{"formula": "PbSe (film, sample C, for H, 294 to 369 K)", "source": "lab-measured", "activation energy of diffusion [eV]": 0.41}
{"formula": "Ca (for Fe)", "source": "lab-measured", "activation energy of diffusion [eV]": 1.3}
{"formula": "GaAs (for Au, 700 to 1250 K)", "source": "lab-measured", "activation energy of diffusion [eV]": 2.6}
{"formula": "BeO (P63mc, wurtzite, for O, 1673 to 2173 K)", "source": "lab-measured", "activation energy of diffusion [eV]": 2.1}